[lab-measured] Al (isotropic solid, 293 K): longitudinal speed of sound = 6.26 km/s
[lab-measured] RbCl (Fm-3m, rock salt, Hill average of single-crystal elastic constants, 300 K): longitudinal speed of sound = 3.068 km/s
[lab-measured] CaF2 (Fm-3m, fluorite, Hill average of single-crystal constants, 298 K): longitudinal speed of sound = 6.667 km/s
[lab-measured] Au (approximate): longitudinal speed of sound = 3.24 km/s
[lab-measured] KCoF3 (Pm-3m, perovskite, Hill average of measured single-crystal constants, 298 K): longitudinal speed of sound = 5.786 km/s
[lab-measured] KBr (298 K): longitudinal speed of sound = 3.08 km/s
[lab-measured] Ca3Al2(SiO4)3 (Ia-3d, grossular garnet, isotropic average from elastic moduli, 1000 K): longitudinal speed of sound = 9.03 km/s
[lab-measured] CdS (hexagonal, along [11-20]): longitudinal speed of sound = 4.17 km/s